Reported measurements

formula	density (measured) [g/cm³]
Ni (Fm-3m, fcc (A1), 291 K)	8.9
Pu (δ', phase stable 451-478 C)	16
Cd4SiSe6 (monoclinic, calculated from X-ray cell)	5.5
Pb6Sb14S27 (zinkenite, specific gravity of mineral)	5.3
Al2Si2O5(OH)4 (kaolinite)	2.6
BaSO4 (293 K)	4.5
Ag (initial density of shock-test samples)	10
Ti3Al (P63/mmc, α2, D0_19)	4.2
MgAl2O4 (Fd-3m, spinel)	3.5
CaMg2Cl6(H2O)12 (tachyhydrite)	1.7
AlSb (F-43m, zincblende)	4.3
PbF2 (298 K)	8.2
CaAl2(PO4)2(OH)2(H2O) (gatumbaite, measured specific gravity)	2.9
Mn3(PO4)2(H2O)3 (reddingite)	3.1
ZnFe(SO4)2(OH)(H2O)4 (P21/m, chaidamuite, calculated from X-ray cell)	2.7
Cu2ZnGeSe4 (I-42m, stannite)	5.5
Tb	8.2
AlB2	3.2
CaTiSiO5 (sphene, given as specific gravity)	3.5
Si3N4 (γ)	3.9
CuSCN (described as amorphous powder)	2.9
Mg2SiO4 (Imma, beta (modified spinel), from unit cell)	3.5
Pd77.5Cu6Si16.5 (amorphous, structurally relaxed water-quenched rod)	11
KNO2 (from specific gravity, 293 K)	1.9
Na2Mg(SO4)2(H2O)4 (P21/c, bloedite, natural, Ischl, especially pure)	2.3
Y3Al5O12 (Ia-3d, garnet, Nd-doped, about 1 at.%)	4.5
Nb2S3	5.9
CuSO4(H2O)3 (Cc, bonattite, calculated from X-ray cell)	2.7
Zr3Si2 (P4/mbm, D5_a tetragonal)	5.9
Cs (Im-3m, bcc (A2), 293 K)	1.9
Al (Fm-3m, fcc, 298 K)	2.7
K2Ca2Mg(SO4)4(H2O)2 (polyhalite, mineral, listed as specific gravity)	2.8